Reported measurements

Experiments find that Al2TiO5 (pseudobrookite, along c) has a linear thermal expansion coefficient of -1.4 10⁻⁶/K.